Measured properties

composition	unit cell (experimental)
Ni2MnSn (Fm-3m, L2_1 Heusler)	a = 6.05 Å
Be3Al2Si6O18 (P6/mcc, beryl)	a = 9.212 Å, c = 9.236 Å
HgBa2CuO4 (Hg-1201)	a = 3.885 Å, c = 9.521 Å
CaCO3 (P63/mmc, vaterite, proposed larger hexagonal cell, P6_3/mmc)	c = 16.96 Å